Measured properties

GaSb (bulk, undoped, 298 K) by measurement -> electron mobility 6000 cm²/(V s)
Ge (Fd-3m, diamond, donor density about 1e15 cm-3, 300 K) by measurement -> electron mobility 3900 cm²/(V s)
Li (Hall mobility, conductivity times Hall constant, Hall) by measurement -> electron mobility 20 cm²/(V s)
GaP (purest material, drift, 300 K) by measurement -> electron mobility 160 cm²/(V s)
InSb (film, n-type, S-implanted, annealed 510 C 30 s, residual implant damage, on GaAs, Hall, 77 K) by measurement -> electron mobility 11200 cm²/(V s)
ZnO (film, 5.3e+19 carriers per cm³, Al-doped, aerosol-assisted CVD from methanol and THF) by measurement -> electron mobility 0.3 cm²/(V s)
In2O3 (film, Sn-doped, electron-beam deposited) by measurement -> electron mobility 103 cm²/(V s)
InN (film, highest reported, reactive magnetron sputtered film, 298 K) by measurement -> electron mobility 3000 cm²/(V s)
La2.39Ca0.599Te4 (polycrystal, 2.5e+21 carriers per cm³, Hall, 298 K) by measurement -> electron mobility 2.3 cm²/(V s)
SiC (film, α, n-type liquid-phase epitaxial layer 3 to 5 um thick, maximum value, Hall) by measurement -> electron mobility 252 cm²/(V s)
Ba0.06Yb0.09Co3.95Fe0.05Sb12 (Im-3, 3.6e+20 carriers per cm³, filled skutterudite, n-type, 298 K) by measurement -> electron mobility 27 cm²/(V s)
Gd2Te3 by measurement -> electron mobility 170 cm²/(V s)
GaP (highest experimental value, Hall, 77 K) by measurement -> electron mobility 2700 cm²/(V s)
Ga2O3 (C2/m, β, maximum value, optical floating zone-grown, electron density below 1e17 cm-3, Hall, 298 K) by measurement -> electron mobility 172 cm²/(V s)
ZnIn2Se4 by measurement -> electron mobility 35 cm²/(V s)
SiC (P63mc, 6H) by measurement -> electron mobility 380 cm²/(V s)